Measured properties

composition & method & superconducting temperature [K] \\
\hline
La1.914Sr0.086CuO4 (oxygen content 4+delta) & experiment & 22 \\
YRuB2 (oP16 (LuRuB2 type)) & experiment & 7.8 \\
LaRhSi3 (tI10 (BaNiSn3)) & experiment & 2.7 \\
Mo0.62Re0.38 (Mo-base solid solution) & experiment & 12 \\
Tl2Ba2CuO6 (Cmce, powder, orthorhombic Tl-2201) & experiment & 90 \\
Nb (film, 10 nm thick, 5 um wide wire, disordered film) & experiment & 5.2 \\
Tl2Ba2Ca3Cu4O12 (tetragonal, approximate value) & experiment & 115 \\
TaS1.8Se0.2 (2H, zero resistivity, nominal composition) & experiment & 2.6 \\
FeSe0.5Te0.5 (tetragonal, onset) & experiment & 12 \\
Cu2Mo6O2S6 (hR15, Mo6PbS8 type) & experiment & 9 \\
Hf (hexagonal) & experiment & 0.13 \\
Bi4O4S3 (approximate value) & experiment & 5 \\